Values from experiment

| formula | work function [eV], lab-measured |
|---|---|
| Zr | 4.06 |
| Fe ((100) face, α) | 4.67 |
| Fe (approximate value) | 4.7 |
| Pd (Fm-3m, fcc (A1)) | 4.85 |
| Ta (W0 in W = W0 + alpha T, extrapolated to 0 K) | 4.1 |
| TiSi2 | 4.1 |
| Mg (hexagonal) | 3.46 |
| YB12 (compact sample, effective value at 1900 K, 1900 K) | 4.53 |
| W ((023) face) | 4.58 |
| Pb (value at 0 K) | 4 |
| ThN | 3.1 |
| SbSI (p-type) | 5 |
| Zr (polycrystal, from Richardson plot) | 4.12 |
| W ((332) face, 298 K) | 4.46 |
| Sn (I41/amd, A5) | 4.11 |
| Cs | 1.92 |
| Ta (Richardson constant phi_0, extrapolated to 0 K) | 4.1 |
| CeO2 (effective thermionic work function at T, 1800 K) | 2.75 |
| Ru (P63/mmc, polycrystal, hcp) | 4.68 |
| ThO2 (Richardson constant 21) | 2.71 |
| Co | 4.97 |
| Ta (Richardson plot, bulk metal) | 4.04 |
| Au (Fm-3m, (111) face, fcc) | 5.3 |
| Th (polycrystal, from Richardson plot) | 3.38 |
| Ni (Fm-3m, fcc) | 5 |
| Ta ((110) face, 1200 to 1600 K) | 4.75 |
| Y | 3.3 |
| Re (relatively uncertain value) | 4.96 |
| Nb (average over several experimental determinations) | 3.99 |
| Si ((100) face, atomically clean surface) | 4.9 |
| Mo ((110) face, bcc) | 4.9 |
| AgI (F-43m, γ, sphalerite) | 3.9 |